Experimental results

According to lab measurements, SiO2 (quartz, approximate, in the basal plane, 298 K) has a static permittivity of 4.3.
In the laboratory, KH2PO4 (at 10 kHz, along c, 298 K) shows a static permittivity of 20.
According to lab measurements, K2HPO4 (at 2 MHz, 298 K) has a static permittivity of 9.1.
According to lab measurements, BaTiO3 (perovskite, approximate, ferroelectric, nonporous) has a static permittivity of 3000.
In the laboratory, PbCl2 (0.5 to 3 MHz, 273 K) shows a static permittivity of 34.
In the laboratory, Ba3MgTa2O9 (ceramic, at 10 GHz) shows a static permittivity of 24.
According to lab measurements, CsAl(SO4)2(H2O)12 (298 K) has a static permittivity of 5.
According to lab measurements, Al2O3 (ceramic, 99.5% pure) has a static permittivity of 9.8.
According to lab measurements, PbZr0.4Ti0.4Ni0.1W0.1O3 (ceramic, poled, eps33 at constant stress) has a static permittivity of 1600.